Laboratory data

[measured] RbAlSi3O8 (low microcline, 298 K): unit cell = a = 8.84 Å, b = 12.96 Å, c = 7.25 Å